Measured properties

composition & method & melting point [°C] \\
\hline
Pd0.95Ru0.05 & experiment & 1590 \\